Values from experiment

Al (mean linear, 273 to 373 K) was studied experimentally, and its linear thermal expansion coefficient equals 23.8 10⁻⁶/K.